Laboratory data

## SiO2 (amorphous, fused silica fibre)
Experimental results
Young's modulus: 74 GPa

## Sn (298 K)
Experimental results
Young's modulus: 44 GPa

## NiFe2O4 (Fd-3m, inverse spinel, approximate value, 298 K)
Experimental results
Young's modulus: 160 GPa

## Ir
Experimental results
Young's modulus: 548 GPa

## V (bcc)
Experimental results
Young's modulus: 125 GPa

## TiC (from single-crystal elastic compliances, along [100], 298 K)
Experimental results
Young's modulus: 476 GPa

## SiC (ceramic, hot pressed, under 0.1% porosity, 298 K)
Experimental results
Young's modulus: 440 GPa

## TlCl0.7Br0.3
Experimental results
Young's modulus: 24 GPa